Reported measurements

V (bcc) by measurement -> transition pressure 69 GPa
SrSiO3 (P63/mmc, 6H perovskite, to cubic perovskite, approximate) by measurement -> transition pressure 38 GPa
AlN (HCP, first shock transition threshold) by measurement -> transition pressure 23 GPa
Fe2O3 (α (hematite), to high-pressure phase attributed to low-spin state, under shock) by measurement -> transition pressure 50.5 GPa
AlN (P63mc, wurtzite, to NaCl structure) by measurement -> transition pressure 22.9 GPa
PrP (Fm-3m, NaCl type, to distorted CsCl type, approximate) by measurement -> transition pressure 26 GPa
Bi (R-3m, Bi-I, to Bi-II, C2/m) by measurement -> transition pressure 2.55 GPa
NiTiO3 (silicone oil pressure medium, non-hydrostatic) by measurement -> transition pressure 17.7 GPa
Se (to Se-V, 300 K) by measurement -> transition pressure 77 GPa
Si (P63/mmc, hcp (Si VII), to fcc) by measurement -> transition pressure 78 GPa
S (base-centred orthorhombic, to beta-Po structure) by measurement -> transition pressure 162 GPa
Th (fcc, to body-centred tetragonal) by measurement -> transition pressure 63 GPa
Sn (I, to phase II, 298 K) by measurement -> transition pressure 9.4 GPa
Si (P6/mmm, simple hexagonal (Si-V), to orthorhombic Cmca (Si-VI)) by measurement -> transition pressure 38 GPa
Ce (Fm-3m, ccp (cF4-Cu type), isostructural, to collapsed ccp) by measurement -> transition pressure 0.76 GPa
Hg0.91Mn0.09Te (Fm-3m, NaCl, to beta-Sn structure) by measurement -> transition pressure 11.5 GPa
In2O3 (Pbcn, Rh2O3-II type, to distorted bixbyite-like Pbca (Rh2O3-III type), on decompression, 298 K) by measurement -> transition pressure 12.1 GPa
NaCl (Fm-3m, B1, to B2, first appearance on increasing pressure, nonhydrostatic, 298 K) by measurement -> transition pressure 30 GPa
Ag3Co(CN)6 (P-31m, polycrystal, trigonal, to monoclinic phase) by measurement -> transition pressure 0.2 GPa
Hg (α (rhombohedral), to beta-Hg (body-centred tetragonal)) by measurement -> transition pressure 3 GPa
Y2O3 (C2/m, B-type, to A-type hexagonal) by measurement -> transition pressure 24.5 GPa
Ba8Si46 (to amorphous, pressure of completion) by measurement -> transition pressure 40 GPa
Er (hR24-Pr, to mC4-Ce type, 298 K) by measurement -> transition pressure 118 GPa
TbVO4 (scheelite, to fergusonite-type) by measurement -> transition pressure 33.9 GPa